Values from experiment

Task: give the experimental result for TiO2 (P42/mnm, at 420 nm, rutile, minimum).
Answer: reflectance 23 %

Q: What reflectance has been measured for NaCl (at 83000 nm, rock salt, residual-ray band)?
A: 27.5 %.

Task: give the experimental result for Cu (at 14000 nm, approximate).
Answer: reflectance 98 %

Q: What reflectance has been measured for Mg2Sn (at 51800 nm, reststrahlen peak maximum, 298 K)?
A: 87 %.

Task: give the experimental result for GaAs (at 206.6 nm).
Answer: reflectance 55 %

Q: What reflectance has been measured for NaF (at 35800 nm, reststrahlen peak maximum, 298 K)?
A: 92 %.

Task: give the experimental result for Ag4SeS (at 546 nm, aguilarite, monoclinic, in air, R2 (maximum) polarisation direction).
Answer: reflectance 35.4 %

Task: give the experimental result for Cu9S5 (at 640 nm, digenite, natural mineral, polished section).
Answer: reflectance 19.3 %

Q: What reflectance has been measured for Ni (at 254 nm)?
A: 44.9 %.

Q: What reflectance has been measured for Bi (at 7000 nm, cast)?
A: 79.5 %.

Q: What reflectance has been measured for BeO (at 12900 nm, reststrahlen peak maximum, 298 K)?
A: 98 %.

Task: give the experimental result for Al (at 269.5 nm).
Answer: reflectance 92.49 %

Task: give the experimental result for Pb3Bi2S6 (at 589 nm, xilingolite, R1, lower of two polarised values).
Answer: reflectance 40.9 %

Q: What reflectance has been measured for C (at 222 nm, diamond)?
A: 21.031 %.

Task: give the experimental result for Cu3Se2 (at 589 nm, umangite, in the basal plane).
Answer: reflectance 12.1 %

Q: What reflectance has been measured for CuSe (at 546 nm, klockmannite, in the basal plane)?
A: 11.9 %.